Bi0.85Eu0.15FeO3 (ceramic, X-ray density, nominal composition, minor impurity phases present) | measured | density 8.335 g/cm³
As (yellow (γ), cubic, 293 K) | measured | density 2 g/cm³
FeCO3 (R-3c, siderite, approximate specific gravity of mineral) | measured | density 3.85 g/cm³
CsPbF3 | measured | density 6 g/cm³
K2Ca2Mg(SO4)4(H2O)2 (polyhalite, from specific gravity) | measured | density 2.78 g/cm³
MnWO4 (P2/c, huebnerite (wolframite type), X-ray density, 298 K) | measured | density 7.228 g/cm³
CaWO4 (I41/a, scheelite) | measured | density 6.115 g/cm³
Bi0.9Tb0.1FeO3 (ceramic, X-ray density, nominal composition, minor impurity phases present) | measured | density 8.32 g/cm³
Cr2Nb | measured | density 7.76 g/cm³
Al2O3 (R-3c, corundum, natural blue sapphire, Burma) | measured | density 4.002 g/cm³
Fe0.542Ni0.458 (47% Ni, taken as weight percent) | measured | density 8.25 g/cm³
Hg3S2ZrCl6 (monoclinic, X-ray density) | measured | density 5.13 g/cm³